CdS (hexagonal, class 6mm) by measurement -> elastic constant C33 93.8 GPa
La3Ga5SiO14 (P321, langasite, 1224 K) by measurement -> elastic constant C33 228.1 GPa
MgSO4(H2O)7 (orthorhombic, 298 K) by measurement -> elastic constant C33 31.5 GPa
Na2SO4 (orthorhombic) by measurement -> elastic constant C33 67 GPa
Ca5(PO4)3F (fluorapatite, 298 K) by measurement -> elastic constant C33 180.5 GPa
SiO2 (quartz) by measurement -> elastic constant C33 105.7 GPa
SiO2 (quartz, trigonal) by measurement -> elastic constant C33 107.2 GPa
BeO (P63mc, bromellite) by measurement -> elastic constant C33 492 GPa